Reported measurements

When Al2BeO4 (chrysoberyl) is measured, the unit cell is a = 5.48 Å, b = 4.43 Å, c = 9.41 Å. When Mn3CoN (Pm-3m, polycrystal, antiperovskite, 298 K) is measured, the unit cell is a = 3.87 Å. When MgTi2O5 (pseudobrookite, Cmcm setting, 1293 K) is measured, the unit cell is a = 3.753 Å, b = 9.842 Å, c = 10.145 Å. Researchers measured NiSn (P63/mmc, NiAs type) and found that its unit cell is a = 4.089 Å, c = 5.184 Å. Researchers measured TiC0.921 (975 K) and found that its unit cell is a = 4.34 Å. When IrBr3 (AlCl3 type, stacking disordered) is measured, the unit cell is a = 6.3 Å, b = 10.98 Å, c = 6.34 Å. Researchers measured ScGaZn3O6 (R-3m, (1,3)-type) and found that its unit cell is a = 3.263 Å, c = 41.54 Å. Researchers measured TiNiGe2 (TiNiSi2 type, tetragonal) and found that its unit cell is a = 13.04 Å, c = 4.98 Å. When Cr2AlC (MAX phase) is measured, the unit cell is a = 2.86 Å, c = 12.8 Å. When ZrP2O7 (K6_1 type, cubic) is measured, the unit cell is a = 8.22 Å. When Be (P63/mmc, hcp, 298 K) is measured, the unit cell is a = 2.28 Å, c = 3.58 Å. Researchers measured Rh2CoSn (tetragonally distorted L2_1, c/a=1.19, 298 K) and found that its unit cell is a = 5.8 Å. Researchers measured LiRbZnS2 (tetragonal) and found that its unit cell is a = 4.046 Å, c = 13.537 Å. When NaCa2NaNb4O13 (Dion-Jacobson) is measured, the unit cell is a = 3.885 Å, b = 3.884 Å, c = 36.15 Å. When BN (P63mc, wurtzite) is measured, the unit cell is a = 2.55 Å, c = 4.213 Å. When Cs2(UO2)4(SeO3)5(H2O)2 (P21/n setting) is measured, the unit cell is a = 10.913 Å, b = 12.427 Å, c = 18.448 Å.